Reported measurements

[lab-measured] La3Ba3Cu6O14.1 (P4/mmm, powder, oxygen-defect perovskite): unit cell = a = 5.53 Å, c = 11.72 Å
[lab-measured] NaLiAl7.67B3Si6O27(OH)4 (elbaite, tourmaline): unit cell = a = 15.842 Å
[lab-measured] AlCuMg (hP24): unit cell = a = 5.09 Å
[lab-measured] EuBa2Cu3O7 (orthorhombic 123): unit cell = b = 3.901 Å
[lab-measured] Ni3Si (β2, monoclinic): unit cell = b = 6.25 Å, c = 5.07 Å
[lab-measured] NaYSiO4: unit cell = a = 10.81 Å, c = 8.82 Å
[lab-measured] TbFe2B2 (I4/mmm, ThCr2Si2 type, 298 K): unit cell = a = 3.544 Å, c = 9.473 Å
[lab-measured] Ni2Mn1.372Fe0.02In0.608 (powder, fct martensite, face-centred tetragonal cell equivalent to basic 2M cell of layered martensite, 298 K): unit cell = a = 5.654 Å, c = 6.684 Å